Measured properties

[measured] GeO2 (amorphous, initial bulk density of shock-wave sample): density = 3.655 g/cm³
[measured] CuO (tenorite, natural mineral, specific gravity): density = 6.5 g/cm³
[measured] LiGaO2 (mm2): density = 4.19 g/cm³
[measured] Ni2B: density = 8.03 g/cm³
[measured] KAlSi3O8 (orthoclase, given as specific gravity): density = 2.55 g/cm³
[measured] Ca3Fe2(OH)6.64(SiO4)1.34 (Ia-3d, hydroandradite, X-ray density): density = 3.23 g/cm³
[measured] GaAs (solid at its melting point): density = 5.16 g/cm³
[measured] CuFeSe2 (Pm-3m, eskebornite, calculated from X-ray cell): density = 5.44 g/cm³
[measured] BaFeO3 (perovskite type): density = 6.303 g/cm³
[measured] HgTe (F-43m, coloradoite, calculated from X-ray cell): density = 8.09 g/cm³
[measured] Mo2C (P63/mmc, hexagonal close-packed L'3, experimental, 293 K): density = 9.04 g/cm³
[measured] KMg3AlSi3O10(OH)2 (phlogopite): density = 2.784 g/cm³
[measured] CaFe3(Si2O7)O(OH) (ilvaite): density = 4.02 g/cm³
[measured] Fe2(Mo2O7)(SeO3)2(H2O) (C2/c, calculated from cell): density = 4.223 g/cm³
[measured] TiN (Fm-3m, NaCl type): density = 5.44 g/cm³
[measured] La3Ga5.5Ta0.5O14 (langatate): density = 6.15 g/cm³
[measured] Ag (cubic): density = 10.49 g/cm³
[measured] CsBa2I5: density = 4.8 g/cm³
[measured] USn3: density = 9.95 g/cm³
[measured] Ca3Fe2Si3O12 (andradite garnet): density = 3.8 g/cm³
[measured] Ag3Sb (Pmm2, dyscrasite, calculated from X-ray cell): density = 9.76 g/cm³
[measured] SiO2 (P41212, β-cristobalite (low-temperature, tetragonal)): density = 2.32 g/cm³
[measured] Cr (Im-3m, bcc, 293 K): density = 7.15 g/cm³
[measured] Mg (293 K): density = 1.737 g/cm³
[measured] Mn2(OH)3Cl (Pnma, β (atacamite type), experimental, not X-ray): density = 2.96 g/cm³
[measured] LiFeSnO4 (P63mc, powder, hexagonal, Li1.6Zn1.6Sn2.8O8 type, low-temperature form): density = 5.29 g/cm³
[measured] BaTiO3: density = 6.1 g/cm³
[measured] CdP2 (β, tetragonal): density = 4.19 g/cm³
[measured] Cu (oxygen-free grade, 298 K): density = 8.94 g/cm³
[measured] ErFeO3 (Pnma, orthorhombic perovskite): density = 8.08 g/cm³
[measured] LiBO2(H2O)8 (trigonal, 288 K): density = 1.38 g/cm³
[measured] Zn1.5NiTe0.5O4 (Fd-3m, spinel): density = 6.15 g/cm³